Values from experiment

composition, source, linear thermal expansion coefficient [10⁻⁶/K]
"Na (polycrystal, 80 to 273 K)", experimental, 60
"YCa4O(BO3)3 (along a, 293 to 1173 K)", experimental, 9.9
"PrB6 (mean from 293 K to between 773 and 1073 K, 293 K)", experimental, 7.5
"Si (Fd-3m, diamond, 300 K)", experimental, 2.8